Experimental results

TiO2 (Pbca, brookite, specific gravity of mineral) | lab-measured | density 4.14 g/cm³
Ti (commercially pure, as cast, 298 K) | lab-measured | density 4.5 g/cm³
Cu2C2 | lab-measured | density 4.62 g/cm³
S (β, 369.15 K) | lab-measured | density 1.98 g/cm³
CeO2 (Fm-3m, fluorite) | lab-measured | density 7.215 g/cm³
Ca2SiO4 (Pnma, powder, γ (calico-olivine)) | lab-measured | density 2.974 g/cm³
Ce0.09Zr0.91O2 (P42/nmc, ceramic, tetragonal, sintered, fully dense, grain size about 300 nm) | lab-measured | density 6.21 g/cm³
UO3 (γ) | lab-measured | density 8.02 g/cm³
KAl3Si3O10(OH)2 (muscovite, pigment, specific gravity) | lab-measured | density 2.89 g/cm³
Ho2Si2O7 (powder, type C (monoclinic)) | lab-measured | density 5.68 g/cm³
ReI3 | lab-measured | density 6.37 g/cm³
Gd (one of several solid forms) | lab-measured | density 7.9 g/cm³